Measured properties

C (P63/mmc, graphite (A9)) was studied experimentally, and its unit cell equals a = 2.461 Å, c = 6.707 Å. Nb2O5 (TT (pseudohexagonal), 298 K) was studied experimentally, and its unit cell equals a = 3.607 Å, c = 3.925 Å.